Measured properties

As measured, Pt (fit at T near theta/2, calorimetric) is found to have a Debye temperature of 225 K.

MgO (elastic) was studied experimentally, and its Debye temperature equals 934 K.